Laboratory data

SiO2 (quartz, in the basal plane, 500 K) | measured | linear thermal expansion coefficient 20 10⁻⁶/K
Ir0.897Re0.103 (polycrystal, 10 wt% Re, 495 K) | measured | linear thermal expansion coefficient 6.3 10⁻⁶/K
Pd (cold worked) | measured | linear thermal expansion coefficient 12 10⁻⁶/K
SrMo0.9Cr0.1O3 (perovskite, oxygen-deficient, in air, 573 to 1123 K) | measured | linear thermal expansion coefficient 11 10⁻⁶/K
Be (along c, 573 K) | measured | linear thermal expansion coefficient 13 10⁻⁶/K
BeAl2O4 (alexandrite, lightly Cr-doped, along b) | measured | linear thermal expansion coefficient 6 10⁻⁶/K
SiC (F-43m, β, 300 K) | measured | linear thermal expansion coefficient 2.8 10⁻⁶/K
Al2O3 (ceramic, 99 wt% Al2O3 ceramic, 298 to 973 K) | measured | linear thermal expansion coefficient 8 10⁻⁶/K
MgAl2O4 (Fd-3m, ceramic, spinel, typical insulator ceramic, 298 to 573 K) | measured | linear thermal expansion coefficient 6.6 10⁻⁶/K
Al2O3 (ceramic, 99% alumina) | measured | linear thermal expansion coefficient 6.7 10⁻⁶/K
SiO2 (α-tridymite, 293 to 873 K) | measured | linear thermal expansion coefficient 14 10⁻⁶/K
Pt0.899Ir0.101 (273 to 373 K) | measured | linear thermal expansion coefficient 9 10⁻⁶/K
Y2W3O12 (along b, 473 to 1073 K) | measured | linear thermal expansion coefficient -5.1 10⁻⁶/K
Al2O3 (film, 473 to 673 K) | measured | linear thermal expansion coefficient 7.7 10⁻⁶/K
Cu (polycrystal, electrodeposited, sulfate bath without additives, 293 to 673 K) | measured | linear thermal expansion coefficient 18 10⁻⁶/K
Ir | measured | linear thermal expansion coefficient 5.7 10⁻⁶/K
RbCl (Fm-3m, rocksalt, 293 K) | measured | linear thermal expansion coefficient 36 10⁻⁶/K
SiC (ceramic, α, sintered) | measured | linear thermal expansion coefficient 4.2 10⁻⁶/K
Hg (rhombohedral, in the basal plane, 85 to 194 K) | measured | linear thermal expansion coefficient 38 10⁻⁶/K
FeS (pyrrhotite, in the basal plane, 298 K) | measured | linear thermal expansion coefficient 32 10⁻⁶/K
Al6Si2O13 (mullite, linear regression of lattice parameter, relative to 0 C, along a, 298 to 1273 K) | measured | linear thermal expansion coefficient 4.2 10⁻⁶/K
Sc (P63/mmc, α, hexagonal close-packed, in the basal plane, 300 K) | measured | linear thermal expansion coefficient 7.6 10⁻⁶/K
Cu (mean from 0 °C, 83.15 to 273.15 K) | measured | linear thermal expansion coefficient 14 10⁻⁶/K
Sn (tetragonal, 293 K) | measured | linear thermal expansion coefficient 21 10⁻⁶/K